## Fe (annealed, 293 K)
Measured results
resistivity: 9.71 μΩ cm

## Ni (film, electrodeposited, density 8.9 g/cm3)
Measured results
resistivity: 7.8 μΩ cm

## Y (hexagonal, along c)
Measured results
resistivity: 35 μΩ cm

## W (195 K)
Measured results
resistivity: 3.2 μΩ cm

## NbB
Measured results
resistivity: 65 μΩ cm

## Cd84Yb16 (icosahedral quasicrystal, electrical conductivity, 298 K)
Measured results
resistivity: 179.9 μΩ cm

## Ga (orthorhombic, along c, 298 K)
Measured results
resistivity: 54 μΩ cm

## Cu (polycrystal, 5N purity, 30 um bonding wire)
Measured results
resistivity: 1.7 μΩ cm

## Au (given as electrical conductivity)
Measured results
resistivity: 2.17 μΩ cm

## Zn (hcp)
Measured results
resistivity: 5.96 μΩ cm

## FeTa3S6 (layered crystal, 298 K)
Measured results
resistivity: 240 μΩ cm

## Hg (polycrystal, rhombohedral, 220 K)
Measured results
resistivity: 21 μΩ cm

## Nd
Measured results
resistivity: 64.9 μΩ cm

## PuAl2 (Fd-3m, MgCu2 type, 300 K)
Measured results
resistivity: 150 μΩ cm

## YBa2Cu3O7 (film, at 87 GHz; oxygen content 7-δ, δ not stated; unirradiated epitaxial film, in the basal plane, 300 K)
Measured results
resistivity: 210 μΩ cm

## Mo (1000 K)
Measured results
resistivity: 23.6 μΩ cm